Experimental results

Q: What heat of adsorption has been measured for Ir ((111) face, binding energy of adsorbate to surface, for NO)?
A: 20 kcal/mol.